Reported measurements

formula & method & bond length [Å] \\
\hline
Sr1.9Eu0.1Si5N8 (Pmn21, mean, Si1 site, for Si-N) & experiment & 1.726 \\
Cs6Mo24Se26 (R-3, within Mo(2) triangle, for Mo-Mo) & experiment & 2.673 \\
KCl (for K-Cl, 1049 K) & experiment & 3.26 \\
AlP (F-43m, zincblende, for Al-P) & experiment & 2.35 \\
OsO2 (P42/mnm, rutile, four equatorial bonds of octahedron, for Os-O) & experiment & 2.006 \\
AlN (P63mc, wurtzite, single longer bond, for Al-N, along c) & experiment & 1.917 \\
CsMnCl3 (R3m, CsMnCl3 I (rhombohedral, 9-layer), mean in MnCl6 octahedra, for Mn-Cl) & experiment & 2.55 \\
Hf3Ni2Si3 (Cmcm, orthorhombic, for Ni-Ni) & experiment & 2.99 \\
MnP4O11 (mean over all PO4 tetrahedra, for P-O) & experiment & 1.561 \\
Fe2O3 (single-shell average Fe-O distance, for Fe-O) & experiment & 1.95 \\
BaIrO3 (C2/m, 5H, mean of Ir1O6 octahedron, for Ir-O, 298 K) & experiment & 1.985 \\
MnO(OH) (shortest in-plane distance, distorted octahedron, for Mn-O) & experiment & 1.85 \\
Ba1.14Mo8O16 (triclinic, Mo(2)-O(3), distorted clusters, for Mo-O) & experiment & 2.003 \\
CoSO4(H2O) (shortest metal-oxygen distance in octahedron, for Co-O) & experiment & 2.04 \\
Fe2.08Si0.92O4 (Fd-3m, spinel, tetrahedral site, mixed Fe/Si average, for Si-O) & experiment & 1.667 \\
Sb2S3 (stibnite, shortest of several inequivalent bonds, for Sb-S) & experiment & 2.49 \\